Al2PO4(OH)3 (augelite) | measured | unit cell a = 13.074 Å, b = 7.969 Å, c = 5.091 Å
LaNi (orthorhombic) | measured | unit cell a = 3.91 Å, b = 10.8 Å, c = 4.39 Å
Cu2Pb2(SeO3)(SeO4)(OH)4 (schmiederite) | measured | unit cell a = 9.922 Å, b = 5.712 Å, c = 9.396 Å
Cr2O3 | measured | unit cell a = 4.96 Å, c = 13.584 Å
K2Pb(SO4)2 (powder, trigonal) | measured | unit cell a = 5.497 Å, c = 20.864 Å
Tl5.8As15.4S26 (imhofite) | measured | unit cell a = 8.76 Å, b = 24.43 Å, c = 5.74 Å
Li3Sb (β, cubic) | measured | unit cell a = 6.559 Å
MnAl (τ, tetragonally distorted CsCl type) | measured | unit cell a = 2.77 Å, c = 3.54 Å